Experiments find that NdFe4P12 (Im-3, filled skutterudite, at 5 T, 1.4 K) has a saturation moment per atom of 0.101 μB.

Experiments find that Pr2Fe14B (77 K) has a saturation moment per atom of 2.05 μB.

Experiments find that Fe75P15C10 (amorphous) has a saturation moment per atom of 1.58 μB.

Experiments find that Co (P63/mmc, hcp, net of 3d spin, 3d orbital and 4s parts) has a saturation moment per atom of 1.71 μB.

Experiments find that Zn0.8Ge0.2Ni0.4Fe1.6O4 (spinel, 298 K) has a saturation moment per atom of 0.0671 μB.

Experiment gives Li(Fe0.6Al0.4)5O8 (absolute saturation, 0 K) a saturation moment per atom of 0.0186 μB.

Experiments find that Co2ScGa (at 4.2 or 5 K) has a saturation moment per atom of 0.125 μB.

Experiments find that FePd (Fm-3m, disordered fcc, atomically disordered, 298 K) has a saturation moment per atom of 1.5 μB.

Experiment gives MnCr2S2Se2 (Fd-3m, spinel, extrapolated to zero field, 1.5 K) a saturation moment per atom of 0.369 μB.

Experiment gives Fe (film, fct (tetragonally distorted fcc), approximate; ultrathin epitaxial film below 4 monolayers on Cu(100)) a saturation moment per atom of 2.5 μB.

Experiments find that CoCr0.4Ga0.6 (quenched, 0 K) has a saturation moment per atom of 0.58 μB.

Experiment gives Co0.833Cr0.167 a saturation moment per atom of 0.64 μB.

Experiment gives Co (from saturation magnetisation, given as unpaired spins per atom) a saturation moment per atom of 1.72 μB.

Experiment gives Gd3Rh2 (polycrystal, tetragonal Y3Rh2 type, in a field of 60 kOe, 1.5 K) a saturation moment per atom of 4.11 μB.

Experiments find that TmCuAl (Fe2P type, printed per rare-earth atom) has a saturation moment per atom of 1.57 μB.

Experiment gives Sm3Fe24.0Cr5.0H4.2 (C2/m, powder, 298 K) a saturation moment per atom of 0.903 μB.

Experiment gives Fe40Ni40B20 (amorphous, room-temperature value, 298 K) a saturation moment per atom of 0.904 μB.

Experiment gives TbAl1.60Ni0.40 (4.2 K) a saturation moment per atom of 2.1 μB.

Experiment gives Ti0.8Co0.2O2 (monolayer, exfoliated titania nanosheets, maximum moment, field parallel to film, in the basal plane, 298 K) a saturation moment per atom of 0.0933 μB.

Experiments find that ErFe11Ti (I4/mmm, ThMn12 type, 293 K) has a saturation moment per atom of 0.954 μB.

Experiment gives Co (film, fcc, 5 ML strain-disordered film, Ag/Co/Ag(001), 5 K) a saturation moment per atom of 0.45 μB.

Experiments find that Co0.8Zn0.2Fe2O4 has a saturation moment per atom of 0.657 μB.

Experiment gives CuFe2O4 (Fd-3m, mixed spinel, spontaneous magnetisation at 0 K, 0 K) a saturation moment per atom of 0.186 μB.

Experiment gives Sr2FeMoO6 (film, approximate; spray-pyrolysed, annealed oriented film with reduced magnetization) a saturation moment per atom of 0.25 μB.